Reported measurements

formula, source, spin-orbit splitting of the valence band [eV]
Ge (300 K), experimental, 0.29
CdGa2Se4 (300 K), experimental, 0.41
"GaP (F-43m, zincblende, 100 to 200 K)", experimental, 0.08
InSb (cubic), experimental, 0.81
NaBr (77 K), experimental, 0.48
ZnSe (80 K), experimental, 0.403
Si (298 K), experimental, 0.044
CdGeAs2 (300 K), experimental, 0.33
AlSb (cubic), experimental, 0.676
InP (cubic), experimental, 0.108
"AgGaSe2 (I-42d, chalcopyrite, 77 K)", experimental, 0.31
ZnSe (cubic), experimental, 0.424
GaP (0 K), experimental, 0.08
CdTe, experimental, 0.93
"InSb (F-43m, zincblende)", experimental, 0.87
GaSb (298 K), experimental, 0.7
GaAs, experimental, 0.348
ZnTe (cubic), experimental, 0.92
ZnTe, experimental, 0.97
InP (low temperature), experimental, 0.11
"Ga0.9In0.1Sb (polycrystal, 300 K)", experimental, 0.78
"GaP0.4As0.6 (polycrystal, 1e+17 carriers per cm³, 300 K)", experimental, 0.25
"ZnSiP2 (I-42d, chalcopyrite, from observed transition splittings, crystal field separated)", experimental, 0.07
Ge (near zone centre), experimental, 0.28